Laboratory data

As measured, Bi2Te3 (lattice part, extrapolated to zero electrical conductivity, in the basal plane, 150 K) is found to have a thermal conductivity of 0.0268 W/(cm K). As measured, Hg (solid, solid mercury, along c) is found to have a thermal conductivity of 0.399 W/(cm K). As measured, B4C (ceramic, hot-pressed, density 2.5 g/cm3, 469.3 K) is found to have a thermal conductivity of 0.247 W/(cm K). C (diamond, type IIa, 298.2 K) was studied experimentally, and its thermal conductivity equals 23.2 W/(cm K).